Researchers measured Ga (90 K) and found that its Young's modulus is 92.6 GPa.